{"formula": "KB5O8(H2O)4 (Aea2, santite, calculated from X-ray cell)", "source": "measured", "density [g/cm³]": 1.74}
{"formula": "Na2BeSi2O6 (chkalovite)", "source": "measured", "density [g/cm³]": 2.6}
{"formula": "Au (75 K)", "source": "measured", "density [g/cm³]": 19.469}
{"formula": "PbWO4 (P21/c, III (high-pressure form), calculated from cell)", "source": "measured", "density [g/cm³]": 9.19}
{"formula": "Fe (α (bcc), 298 K)", "source": "measured", "density [g/cm³]": 7.9}
{"formula": "Ta (293 K)", "source": "measured", "density [g/cm³]": 16.64}
{"formula": "Al (99.98% purity)", "source": "measured", "density [g/cm³]": 2.7}
{"formula": "BeO (theoretical (full) density)", "source": "measured", "density [g/cm³]": 3.02}
{"formula": "CoSb3 (Im-3, skutterudite, X-ray density from cell constant)", "source": "measured", "density [g/cm³]": 7.63}
{"formula": "TbFeO3 (Pnma, X-ray density)", "source": "measured", "density [g/cm³]": 7.657}
{"formula": "MgSiO3 (enstatite (orthorhombic), natural colourless gem, Mg-rich)", "source": "measured", "density [g/cm³]": 3.25}
{"formula": "Pb4Sb6S13 (robinsonite, monoclinic)", "source": "measured", "density [g/cm³]": 5.743}